composition	magnetic order (experimental)
LaFeO3 (Pnma, weak ferromagnetic moment)	antiferromagnetic
NiCl2 (hexagonal layered)	antiferromagnetic